Measured properties

## SrCO3 (strontianite (aragonite type), 298 K)
Measured results
elastic constant C13: 30 GPa